Experimental results

composition, source, reflectance [%]
"VSi2 (film, at 644 nm, 298 K)", measured, 30
"Ni (at 700 nm, polished surface, 293 K)", measured, 68
"Ag (film, at 400 nm, coated plane mirror, directional-hemispherical)", measured, 96
"Au (at 589 nm, largest of several measurements, 300 K)", measured, 85